Laboratory data

As measured, PuSi (orthorhombic, in N2) is found to have a melting point of 1580 °C.

CaNdAlO4 was studied experimentally, and its melting point equals 1820 °C.

P (red phosphorus) was studied experimentally, and its melting point equals 590 °C.

Tl was studied experimentally, and its melting point equals 306 °C.

AgPO3 (melts with decomposition) was studied experimentally, and its melting point equals 482 °C.

SiO2 (approximate) was studied experimentally, and its melting point equals 1730 °C.

As measured, Ag7SiS5Br (cubic) is found to have a melting point of 891 °C.

Cu3Sb (hexagonal) was studied experimentally, and its melting point equals 687 °C.

As measured, PoBr4 (cubic, in bromine vapour) is found to have a melting point of 330 °C.

MgGa was studied experimentally, and its melting point equals 373 °C.

As measured, NdBr3 (orthorhombic) is found to have a melting point of 682 °C.

Mg2SiO4 (forsterite) was studied experimentally, and its melting point equals 1900 °C.

V2O5 (orthorhombic, approximate) was studied experimentally, and its melting point equals 670 °C.

As measured, MoO3 (in N2) is found to have a melting point of 795 °C.

As measured, ZrC is found to have a melting point of 3490 °C.

MnCl2 (trigonal) was studied experimentally, and its melting point equals 650 °C.